Laboratory data

compound	unit cell (experimental)
Dy0.93Y0.07 (P63/mmc, polycrystal, hexagonal, 298 K)	a = 3.61 Å, c = 5.67 Å
RbTaGeS5 (triclinic)	a = 6.996 Å, b = 7.033 Å, c = 8.985 Å
Cr7C3 (P63mc, Cr7C3 type, hexagonal)	a = 13.98 Å, c = 4.523 Å
Ca (hexagonal)	a = 3.988 Å, c = 6.533 Å
(NH4)2SO4 (high-temperature orthorhombic, Pmcn setting, 233 K)	a = 5.979 Å, b = 10.612 Å, c = 7.762 Å
K0.92Na0.08AlSi3O8 (orthoclase (monoclinic))	a = 8.561 Å, b = 12.996 Å, c = 7.193 Å
CuZn (Pm-3m, CsCl type (B2))	a = 2.951 Å
ZrN0.77 (Fm-3m, polycrystal, NaCl type)	a = 4.572 Å
Ag2HgGeS4 (orthorhombic)	a = 8.008 Å
CuRh2S4 (Fd-3m, cuprorhodsite)	a = 9.788 Å
(S8)3SbI3 (R3m)	a = 24.817 Å, c = 4.428 Å
NH4HSO4	b = 4.6 Å
Ga2Te5 (tetragonal)	a = 7.913 Å, c = 6.848 Å
TiS0.5Te1.5 (P-3m1, CdI2 type)	a = 3.674 Å, c = 6.387 Å
Ba(Sc0.5Ta0.5)O3 (Fm-3m, (NH4)3FeF6 type ordered perovskite)	a = 8.222 Å
Sn4P3 (Bi3Se4 type)	c = 35.344 Å
LaO0.55F1.88 (Fm-3m, fluorite, limiting solid solution, interstitial anions)	a = 5.816 Å
CaZrO3 (orthorhombic)	a = 8.01 Å, b = 5.756 Å, c = 5.593 Å
ErH0.27 (775 K)	a = 3.603 Å, c = 5.7 Å
PtCu (hongshiite)	a = 10.713 Å, c = 13.192 Å
Cs2SnCl6 (Fm-3m, K2PtCl6 type (J1_1))	a = 10.37 Å
Sr(La0.5Ta0.5)O3 (Fm-3m, (NH4)3FeF6 type)	a = 8.27 Å
RbMnF3 (perovskite, cubic or pseudocubic cell)	a = 4.25 Å
OsAsTe (arsenopyrite type, 298 K)	c = 6.415 Å
Ge (Fd-3m, diamond, undoped, 298 K)	a = 5.658 Å
Lu (P63/mmc, hcp)	a = 3.509 Å, c = 5.559 Å
MnS (Fm-3m, α, NaCl type)	a = 5.233 Å
YbGaMnO4 (R-3m, (1,1)-type)	c = 25.61 Å
Sn (β)	a = 5.83 Å
NiSb2O4 (PbPb2O4 type)	a = 8.37 Å, c = 5.92 Å
TmBa2Cu3O7 (123, O7-delta)	c = 11.666 Å
MnSb	a = 4.13 Å, c = 5.78 Å